[experimental] Al2O3 (ceramic, extrapolated to zero porosity): shear modulus = 163 GPa
[experimental] SiO2 (quartz, isotropic average): shear modulus = 44.4 GPa